Measured properties

BaTiO3 (perovskite) by measurement -> ferroelectric Curie temperature 381 K
Sr0.2Ba0.8TiO3 (bulk, upper transition) by measurement -> ferroelectric Curie temperature 341.6 K
Te(OH)6(NH4H2PO4)2(NH4)2HPO4 (at 1 bar, from scaling fit to hysteresis data, slightly overestimated) by measurement -> ferroelectric Curie temperature 317.25 K
PbFe0.5Nb0.5O3 (ceramic, perovskite, modified with 1 wt% MnO2, on cooling) by measurement -> ferroelectric Curie temperature 370 K
CuO (spin-spiral-induced ferroelectricity) by measurement -> ferroelectric Curie temperature 230 K
Ca3(PO4)2 (whitlockite type, noncentrosymmetric to centrosymmetric transition) by measurement -> ferroelectric Curie temperature 1203 K
SbSI by measurement -> ferroelectric Curie temperature 294 K
K4Fe(CN)6(H2O)3 by measurement -> ferroelectric Curie temperature 247 K
CsTiOAsO4 by measurement -> ferroelectric Curie temperature 917 K
Ba2.14Li0.71Nb1.25Ta3.75O15 (tungsten bronze) by measurement -> ferroelectric Curie temperature 209 K
BaCaKNb5O15 (tungsten bronze) by measurement -> ferroelectric Curie temperature 539 K
Bi4Ti3O12 (bismuth layer structure) by measurement -> ferroelectric Curie temperature 948 K
KH2PO4 (first-order transition) by measurement -> ferroelectric Curie temperature 123 K
PbTiO3 (cubic to tetragonal transition) by measurement -> ferroelectric Curie temperature 763 K
KTa0.65Nb0.35O3 (approximate) by measurement -> ferroelectric Curie temperature 283 K
Sb5O7I (Pc, 2MA, simultaneously ferroelastic, transition from hexagonal 2HA) by measurement -> ferroelectric Curie temperature 438 K
K4Ru(CN)6(H2O)3 by measurement -> ferroelectric Curie temperature 259 K
NH4Fe(SO4)2(H2O)12 by measurement -> ferroelectric Curie temperature 83 K
KH2PO4 (approximate value) by measurement -> ferroelectric Curie temperature 122 K
BaBi2Nb2O9 (ceramic, orthorhombic) by measurement -> ferroelectric Curie temperature 473 K
BaTi0.98Ge0.02O3 (P4mm, ceramic, tetragonal perovskite) by measurement -> ferroelectric Curie temperature 400.83 K
Ba6Ti2Nb8O30 by measurement -> ferroelectric Curie temperature 505 K
CuCl2 (C2/m, spin-spiral induced ferroelectricity) by measurement -> ferroelectric Curie temperature 24 K
SrBi2Nb2O9 (film, epitaxial film, from permittivity maximum) by measurement -> ferroelectric Curie temperature 680 K
PbZr0.52Ti0.48O3 (ceramic) by measurement -> ferroelectric Curie temperature 593 K
Ba0.48Sr0.52Ti0.8Ga0.1Ta0.1O3 (ceramic, perovskite, broadened permittivity maximum at 100 kHz, approximate) by measurement -> ferroelectric Curie temperature 200 K
DyMn2O5 (highest of three successive ferroelectric transitions) by measurement -> ferroelectric Curie temperature 40 K
KH2PO4 by measurement -> ferroelectric Curie temperature 121.13 K
SnTe (transition from cubic to rhombohedral phase; depends on carrier density) by measurement -> ferroelectric Curie temperature 98 K
Bi2WO6 (layered structure) by measurement -> ferroelectric Curie temperature 1223 K
K0.95Li0.05Ta0.22Nb0.78O3 (thermal expansion anomaly) by measurement -> ferroelectric Curie temperature 480 K
BiFeO3 (rhombohedrally distorted perovskite) by measurement -> ferroelectric Curie temperature 1110 K